Reported measurements

By experiment, one obtains for Lu(Ni0.985Co0.015)2B2C a superconducting temperature of 14.9 K.